Values from experiment

formula & method & activation energy of diffusion [kJ/mol] \\
\hline
Zn (for Au, along c, 588 to 688 K) & experiment & 124 \\
Fe (γ, for H) & experiment & 43.2 \\
Be (P63/mmc, hcp, for Be, along c) & experiment & 171 \\
KAlSi3O8 (K-feldspar, diffusion of water, for H2O) & experiment & 107 \\
Ti (P63/mmc, α (hcp), for H) & experiment & 61.5 \\
Al0.506Zn0.494 (for Zn, 633 to 713 K) & experiment & 92 \\
Ca2Mg0.5AlSi1.5O7 (powder, melilite, tracer, in CO2, spherical grain model, for O, 1072 to 1573 K) & experiment & 140.2 \\
Zr (P63/mmc, alpha, for O) & experiment & 204.4 \\
Be (polycrystal, for Co, 1253 to 1493 K) & experiment & 287.2 \\
Al0.506Ni0.494 (polycrystal, for Co, 1323 to 1623 K) & experiment & 219.8 \\
TiO2 (P42/mnm, rutile, 3He, for He, along c) & experiment & 120 \\
Er (polycrystal, near the melting temperature, for Er) & experiment & 300 \\
SiO2 (amorphous, for O, 1473 to 1673 K) & experiment & 453 \\
Zr0.84Al0.16 (interdiffusion, for Al, 1433 to 1573 K) & experiment & 192.2 \\
Au0.51Cd0.49 (for Au, 713 to 823 K) & experiment & 125.6 \\
Au (dilute, for Ni) & experiment & 188 \\